| Crystal | $E_g$ (eV) |
|---|---|
| CeIrSi3 | 0 |
| CePtSi3 | 0 |
| CsCdCeSe3 | 2.4 |
| CeRh3B2 | 0 |
| CeRuSi | 0 |
| cerium(III) sulfide | 2.0 |